NdRh4B4 (CeCo4B4 type, coexists with superconductivity) by measurement -> magnetic order antiferromagnetic
MnAu2 (helical, ferromagnetic planes perpendicular to c) by measurement -> magnetic order antiferromagnetic
EuFe2As2 (122-type, order of the Eu2+ moments) by measurement -> magnetic order antiferromagnetic
Cr0.95Ni0.05Te (P63/mmc, polycrystal, NiAs type) by measurement -> magnetic order ferromagnetic
PbFe0.5Nb0.5O3 (perovskite, G-type, coexists with spin glass below 10-20 K) by measurement -> magnetic order antiferromagnetic
Co2ZrAl (Fm-3m, polycrystal, L21 Heusler) by measurement -> magnetic order ferromagnetic
EuRu4P12 (Im-3, filled skutterudite) by measurement -> magnetic order ferromagnetic
NdCo2B2 (I4/mmm, polycrystal, body-centred tetragonal) by measurement -> magnetic order ferromagnetic
Eu3O4 (orthorhombic) by measurement -> magnetic order antiferromagnetic
FeCl2 (rhombohedral r-FeCl2, metamagnet, ferromagnetic sheets coupled antiferromagnetically) by measurement -> magnetic order antiferromagnetic
ErFe9Mn3 (I4/mmm, polycrystal, ThMn12 type, nominal composition) by measurement -> magnetic order ferrimagnetic
CeMg3 (Fm-3m, BiF3 type) by measurement -> magnetic order antiferromagnetic